Measurements on MoNi (δ) yield a unit cell of a = 9.108 Å, b = 9.108 Å, c = 8.852 Å.
By experiment, one obtains for B4Si (rhombohedral) a unit cell of a = 6.33 Å, c = 12.736 Å.
By experiment, one obtains for Ba(Pb0.33Ta0.67)O3 (perovskite) a unit cell of a = 4.25 Å.
By experiment, one obtains for CuAlSe2 (I-42d, chalcopyrite) a unit cell of a = 5.602 Å, c = 10.95 Å.
By experiment, one obtains for LiMgVO4 (spinel, high-pressure form) a unit cell of a = 8.27 Å.
Measurements on GdRh2 (Fd-3m, MgCu2 type, Rh-rich sample) yield a unit cell of a = 7.47 Å.
Measurements on HNO3(H2O) (orthorhombic, 225 K) yield a unit cell of a = 5.476 Å, b = 8.724 Å, c = 6.327 Å.
By experiment, one obtains for KHS (R-3m, rhombohedral) a unit cell of a = 4.957 Å, c = 9.916 Å.
Measurements on Te (tellurium) yield a unit cell of a = 4.447 Å, c = 5.915 Å.
By experiment, one obtains for PbSO3 (orthorhombic) a unit cell of a = 7.925 Å.
By experiment, one obtains for YbBa2Cu3O7 (orthorhombic) a unit cell of b = 3.87 Å.
Measurements on CaAl2Si4O12(H2O)6 yield a unit cell of a = 13.78 Å, c = 14.98 Å.
By experiment, one obtains for Pb0.884Cd0.116Te (300 K) a unit cell of a = 6.412 Å.
By experiment, one obtains for Ag8SiO4S2 (tetragonal) a unit cell of a = 7.005 Å, c = 17.75 Å.
Measurements on Cr5Si3 (P63/mcm, Mn5Si3 type, carbon-stabilised) yield a unit cell of a = 6.99 Å.
Measurements on CuBiS2 (emplectite, Pnma setting) yield a unit cell of a = 6.12 Å, b = 3.89 Å, c = 14.51 Å.
By experiment, one obtains for Cu(UO2)2(PO4)2(H2O)12 (torbernite) a unit cell of a = 7.06 Å.
Measurements on PtHg4 (bcc) yield a unit cell of a = 6.18 Å.
By experiment, one obtains for NH4ClO4 (I (cubic, high-temperature), 523 K) a unit cell of a = 7.67 Å.
By experiment, one obtains for Sc (P63/mmc, β, hcp, 298 K) a unit cell of c = 5.24 Å.
Measurements on (MgO)(Al2O3)1.06 (Fd-3m, ceramic, spinel, undoped) yield a unit cell of a = 8.081 Å.
By experiment, one obtains for Rh50Al48Cu2 (Pm-3m, CsCl-type B2) a unit cell of a = 2.974 Å.
By experiment, one obtains for URu2Si2 (I4/mmm, ThCr2Si2 type, 294 K) a unit cell of a = 4.128 Å, c = 9.592 Å.
Measurements on TiN0.38 (Fm-3m, B1 (NaCl)) yield a unit cell of a = 4.21 Å.
By experiment, one obtains for AgInTe2 (I-42d, polycrystal, chalcopyrite) a unit cell of a = 6.43 Å, c = 12.64 Å.
Measurements on Ni(OH)Cl (R-3m, CdCl2 type) yield a unit cell of a = 3.265 Å, c = 16.99 Å.
By experiment, one obtains for Lu6Cu8Ge8 (Cu8Gd6Ge8 type) a unit cell of a = 13.661 Å, b = 6.581 Å, c = 4.113 Å.
By experiment, one obtains for TbS (Fm-3m, NaCl type) a unit cell of a = 5.516 Å.
By experiment, one obtains for Mg2Na3P5O16 (P2/a setting) a unit cell of a = 18.617 Å, b = 6.844 Å, c = 5.174 Å.
By experiment, one obtains for NdFeAsO0.85F0.15 (P4/nmm, ZrCuSiAs type) a unit cell of a = 3.954 Å, c = 8.54 Å.
By experiment, one obtains for Mn7(SiO4)3(OH)2 (leukophoenicite) a unit cell of a = 10.842 Å, b = 4.826 Å, c = 11.324 Å.
By experiment, one obtains for Br2 (solid, 123 K) a unit cell of a = 4.49 Å, b = 6.68 Å, c = 8.74 Å.